formula & method & linear thermal expansion coefficient [10⁻⁶/K] \\
\hline
BaSi2 (363 to 963 K) & experiment & 8.2 \\